## BaFe2As2 (collinear, spin density wave)
Measured results
magnetic order: antiferromagnetic